## Th (α, 298 K)
Experimental results
standard entropy: 52.64 J/(mol K)

## TiO2 (P42/mnm, rutile, 298 K)
Experimental results
standard entropy: 51 J/(mol K)

## BaCl2 (298 K)
Experimental results
standard entropy: 123.67 J/(mol K)

## Cr7C3 (298 K)
Experimental results
standard entropy: 200.9 J/(mol K)

## Mg(VO3)2 (298 K)
Experimental results
standard entropy: 161 J/(mol K)

## PrH2 (cubic, 298 K)
Experimental results
standard entropy: 56.8 J/(mol K)

## VO (face-centred, 298 K)
Experimental results
standard entropy: 39 J/(mol K)

## Sn (white tin, 298 K)
Experimental results
standard entropy: 51.6 J/(mol K)